[experimental] Cu3VS4 (P-43m, sulvanite, calculated from unit cell): density = 3.9 g/cm³
[experimental] Cu2Se (berzelianite (cubic), 443 K): density = 6.8 g/cm³
[experimental] RbGaGeSe4 (orthorhombic, calculated from X-ray cell): density = 4.4 g/cm³
[experimental] In2O3 (Ia-3, cubic (Tl2O3 type)): density = 7.2 g/cm³
[experimental] Mn2Sb (tetragonal, 298 K): density = 7 g/cm³
[experimental] NaAlSi3O8 (albite, from specific gravity): density = 2.6 g/cm³
[experimental] Fe2O3 (hematite, from specific gravity): density = 5.3 g/cm³
[experimental] Yb (β): density = 6.5 g/cm³
[experimental] Cs2Hg6Se7 (tetragonal): density = 7.4 g/cm³
[experimental] PuF4: density = 7.1 g/cm³
[experimental] CuFeS2 (chalcopyrite, given as specific gravity): density = 4.2 g/cm³
[experimental] Cr2FeS4 (daubreelite): density = 3.8 g/cm³
[experimental] MgCr2O4 (picrochromite, cubic): density = 4.4 g/cm³
[experimental] FeSi (P213, cubic): density = 6.2 g/cm³
[experimental] K2S2O6: density = 2.3 g/cm³
[experimental] LiBr (Fm-3m, rock salt, X-ray density, 300 K): density = 3.5 g/cm³
[experimental] NiAs: density = 7.8 g/cm³
[experimental] K2Cu(SO4)2(H2O)6 (P21/c, cyanochroite): density = 2.2 g/cm³
[experimental] B (alpha): density = 2.5 g/cm³
[experimental] Te (gray, hexagonal): density = 6.2 g/cm³
[experimental] HoBr3: density = 4.8 g/cm³
[experimental] CaWO4 (I41/a, scheelite, calculated from unit cell): density = 6.1 g/cm³
[experimental] Ti(NH4PO4)2(H2O) (γ): density = 2.2 g/cm³
[experimental] HgGa2Te4 (tetragonal defect chalcopyrite type, directly measured density): density = 6.4 g/cm³